Measured properties

Measurements on HfB2 (theoretical (fully dense)) yield a density of 11.2 g/cm³.

Measurements on Pt (from specific gravity) yield a density of 21.44 g/cm³.

Measurements on Al (hard-drawn conductor wire, 293 K) yield a density of 2.7 g/cm³.

Measurements on Zn2(AsO4)(OH) (Pnnm, adamite, X-ray density) yield a density of 4.45 g/cm³.